Values from experiment

Q: What electronic permittivity has been measured for HgTe (1.4e+18 carriers per cm³, n-type, background value at plasma edge, zero field, 296 K)?
A: 14.1.

Q: What electronic permittivity has been measured for NaCl (Fm-3m, NaCl type)?
A: 2.3.

Task: give the experimental result for CuBr (ZnS structure).
Answer: electronic permittivity 3.71

Task: give the experimental result for CdS (P63mc, wurtzite, along c).
Answer: electronic permittivity 5.38

Task: give the experimental result for CdS (P63mc, wurtzite, averaged).
Answer: electronic permittivity 5.2

Q: What electronic permittivity has been measured for GaP (300 K)?
A: 9.036.

Task: give the experimental result for GaAs (ZnS structure, 4 K).
Answer: electronic permittivity 10.9

Q: What electronic permittivity has been measured for AgBr (from squared refractive index)?
A: 5.08.